{"formula": "C60 (fullerite, approximate, rounded value)", "source": "lab-measured", "elastic constant C11 [GPa]": 15}
{"formula": "Al2SiO5 (andalusite)", "source": "lab-measured", "elastic constant C11 [GPa]": 233}
{"formula": "H2O (ice, hexagonal, 257 K)", "source": "lab-measured", "elastic constant C11 [GPa]": 14}
{"formula": "Dy (hexagonal, 298 K)", "source": "lab-measured", "elastic constant C11 [GPa]": 75}
{"formula": "Cs (Im-3m, bcc)", "source": "lab-measured", "elastic constant C11 [GPa]": 2.5}
{"formula": "Gd2(MoO4)3 (orthorhombic, point group mm2)", "source": "lab-measured", "elastic constant C11 [GPa]": 55}
{"formula": "(NH4)2SO4 (293 K)", "source": "lab-measured", "elastic constant C11 [GPa]": 36}
{"formula": "Au", "source": "lab-measured", "elastic constant C11 [GPa]": 194}
{"formula": "Pb (fcc, 298 K)", "source": "lab-measured", "elastic constant C11 [GPa]": 48}
{"formula": "AlAs", "source": "lab-measured", "elastic constant C11 [GPa]": 120}
{"formula": "KBr (773 K)", "source": "lab-measured", "elastic constant C11 [GPa]": 23}
{"formula": "Fe (α, 298 K)", "source": "lab-measured", "elastic constant C11 [GPa]": 230}
{"formula": "CaSO4(H2O)2 (gypsum)", "source": "lab-measured", "elastic constant C11 [GPa]": 94}
{"formula": "CaMg2 (hexagonal, adiabatic, 298 K)", "source": "lab-measured", "elastic constant C11 [GPa]": 56}
{"formula": "ZnO (zincite, 298 K)", "source": "lab-measured", "elastic constant C11 [GPa]": 209}
{"formula": "HgTe (F-43m, zinc blende)", "source": "lab-measured", "elastic constant C11 [GPa]": 60}